{"formula": "GaN (298 K)", "source": "measured", "hole mobility [m²/(V s)]": 0.004}
{"formula": "Ge (Fd-3m, diamond, highest value, Hall, 300 K)", "source": "measured", "hole mobility [m²/(V s)]": 0.18}